SiO2 (quartz, approximate) was studied experimentally, and its microindentation hardness equals 1224 kgf/mm².
As measured, CuInSe2 (I-42d, polycrystal, chalcopyrite) is found to have a microindentation hardness of 260 kgf/mm².